Bandgap
- MgGeP2: 2.0 eV
- BP: 2.0 eV